Li3Ge3Se6 is a semiconductor whose band gap is 2.08 eV.

Li2HgGeSe4 ($E_g$ = 2.27 eV) is a semiconductor.

What is the band gap of Li2Pd3B? It has none, as it is a metal.

What is the band gap of Li2EuGeS4? It is 2.54 eV.